{"formula": "Ne (solid, band gap minus photoemission threshold)", "source": "experimental", "electron affinity [eV]": -1.3}
{"formula": "CdSnAs2", "source": "experimental", "electron affinity [eV]": 4.9}
{"formula": "Xe (solid, from conduction band minimum V0 relative to vacuum)", "source": "experimental", "electron affinity [eV]": 0.5}
{"formula": "InAs", "source": "experimental", "electron affinity [eV]": 4.88}
{"formula": "Al2O3", "source": "experimental", "electron affinity [eV]": 1.35}
{"formula": "Ne (solid, from V0, the conduction band bottom relative to vacuum, 4 K)", "source": "experimental", "electron affinity [eV]": -1.3}
{"formula": "AgBr", "source": "experimental", "electron affinity [eV]": 3.5}
{"formula": "In2O3", "source": "experimental", "electron affinity [eV]": 4.45}